Measured properties

Measurements on HfFeSi2 (MnZrSi2 type) yield a unit cell of a = 17.05 Å, b = 7.751 Å, c = 5.124 Å. Measurements on Nd2O2CO3 (P63/mmc, hexagonal) yield a unit cell of a = 3.974 Å, c = 15.703 Å. Measurements on Mo (Im-3m, polycrystal, bcc, foil, (211) peak) yield a unit cell of a = 3.147 Å. By experiment, one obtains for (NH4)3Ta2NI10 (I4/mmm) a unit cell of a = 7.625 Å, c = 19.902 Å. Measurements on Eu2Al1.778Si8.889O1.111N14.222 (orthorhombic, orthorhombic substructure cell of commensurate composite crystal) yield a unit cell of a = 4.899 Å, b = 9.036 Å, c = 7.468 Å. Measurements on Mo2N (γ, fcc Mo with random N) yield a unit cell of a = 4.128 Å. Measurements on AlPO4 (F-43m, powder, high-cristobalite, 573 K) yield a unit cell of a = 7.197 Å. Measurements on BiSI (SbSI type) yield a unit cell of a = 8.52 Å, b = 4.17 Å, c = 10.18 Å. By experiment, one obtains for YFeNi4 a unit cell of a = 4.904 Å, c = 3.991 Å. By experiment, one obtains for S (α orthorhombic) a unit cell of a = 10.48 Å. Measurements on Al2OC (hexagonal) yield a unit cell of a = 3.17 Å, c = 5.08 Å. Measurements on Ni2P (as-cast multiphase sample, about 0.2 at.% Sn) yield a unit cell of a = 5.863 Å.